Experimental results

## (Cs5KCl)2Cs5Ga15Ge9Se48 (tetragonal)
Experimental results
band gap: 2.76 eV

## Mg0.86Zn0.14O (film, cubic)
Experimental results
band gap: 6.0 eV

## InAs (direct, at 0 K, 0 K)
Experimental results
band gap: 0.42 eV

## GaP (indirect)
Experimental results
band gap: 2.35 eV

## SiC (P63mc, 4H, undoped, 298 K)
Experimental results
band gap: 3.26 eV

## TiO2 (indirect)
Experimental results
band gap: 3.2 eV

## K2Hg3Sn2S8 (β, monoclinic)
Experimental results
band gap: 2.5 eV

## Si (indirect, 77 K)
Experimental results
band gap: 1.17 eV

## C60 (film, approximate, photoemission and inverse photoemission)
Experimental results
band gap: 2.3 eV

## TlFeSe2 (electrical conductivity vs temperature)
Experimental results
band gap: 0.68 eV

## Na6Pb3(PS4)4 (β, cubic)
Experimental results
band gap: 2.57 eV

## SiC (P63mc, 4H, indirect, exciton gap)
Experimental results
band gap: 3.2 eV